What is the gap of LuCo3B2? It has none, as it is a metal. B2LaRh3 is a metallic conductor, and has no gap.